Reported measurements

Experiments find that GaAs (for Ga antisite) has a defect level above the valence band of 0.077 eV. Experiments find that Si (p-type, electron-irradiated and annealed, for vacancy-oxygen pair) has a defect level above the valence band of 1 eV. Experiment gives Si (acceptor, listed for muonic-atom analogue, for Al) a defect level above the valence band of 0.069 eV. Experiment gives InSb (acceptor, first level, for Ag) a defect level above the valence band of 0.023 eV. Experiment gives GaAs (acceptor, irradiated n-type, for Ga vacancy) a defect level above the valence band of 0.042 eV. Experiment gives Si (deep donor, for Pt) a defect level above the valence band of 0.32 eV. Experiment gives GaP (acceptor, neutral Mn2+(d5)+hole, for Mn) a defect level above the valence band of 0.38775 eV. Experiment gives Si (acceptor, for B) a defect level above the valence band of 0.044 eV.